According to lab measurements, Sn (β) has a unit cell of a = 5.831 Å, c = 3.182 Å.
According to lab measurements, Cs4Th(NCS)8(H2O)2 (monoclinic) has a unit cell of a = 13.52 Å.
According to lab measurements, SiO2 (SSZ-24 (AFI zeolite), all-silica, calcined (template removed)) has a unit cell of a = 13.64 Å, c = 8.31 Å.
According to lab measurements, Zr0.98Y0.04O2.02 (powder, tetragonal, pseudo-cubic fluorite-type cell, raw powder before nitriding, minor monoclinic phase present) has a unit cell of a = 5.098 Å, c = 5.18 Å.
According to lab measurements, BaCuSi4O10 (P4/ncc, effenbergerite) has a unit cell of c = 16.133 Å.
According to lab measurements, Al2(PO4)F2(OH)(H2O)7 (fluellite, orthorhombic) has a unit cell of a = 8.546 Å, b = 11.222 Å, c = 21.158 Å.
In the laboratory, Cs3PdF5 (P4/mbm, tetragonal) shows a unit cell of a = 7.848 Å, c = 6.688 Å.
According to lab measurements, PrCo12B6 (R-3m, SrNi12B6 type, 298 K) has a unit cell of c = 7.468 Å.
According to lab measurements, B4Si (rhombohedral) has a unit cell of a = 6.33 Å, c = 12.736 Å.
According to lab measurements, ZnIn2S4 (polytype VIc) has a unit cell of c = 74.04 Å.
In the laboratory, NbSn2 (orthorhombic) shows a unit cell of b = 9.86 Å.
In the laboratory, Zn3As2 (P42/nbc, α', tetragonal, 475 K) shows a unit cell of a = 11.789 Å, c = 23.635 Å.
According to lab measurements, CuV2O6 (powder) has a unit cell of a = 9.177 Å, b = 3.554 Å, c = 6.485 Å.
In the laboratory, KCuZnS2 (tetragonal) shows a unit cell of a = 3.922 Å, c = 13.269 Å.
According to lab measurements, BaTe (cF8) has a unit cell of a = 7 Å.
According to lab measurements, Mg(BH4)2(NH3BH3)2 (orthorhombic) has a unit cell of a = 14.414 Å, b = 13.208 Å, c = 5.112 Å.
According to lab measurements, Al2Ho0.39Mg0.61 (P63/mmc, MgNi2 type) has a unit cell of a = 5.471 Å, c = 17.671 Å.
In the laboratory, CeNi3 (P63/mmc) shows a unit cell of a = 4.98 Å, c = 16.54 Å.
In the laboratory, BaMn2FeOSi2O7(OH) (ericssonite) shows a unit cell of a = 20.46 Å, b = 7.03 Å, c = 5.34 Å.
In the laboratory, PdAs2 (Pa-3, C2 (pyrite type)) shows a unit cell of a = 5.97 Å.
In the laboratory, NaSn13Pb5BiTe20 (polycrystal, cubic) shows a unit cell of a = 6.365 Å.
In the laboratory, SiO2 (coesite) shows a unit cell of a = 7.14 Å, b = 12.37 Å, c = 7.14 Å.
In the laboratory, PdBiTe (P213, michenerite) shows a unit cell of a = 6.651 Å.
According to lab measurements, ErTl (Pm-3m, CsCl type, 298 K) has a unit cell of a = 3.715 Å.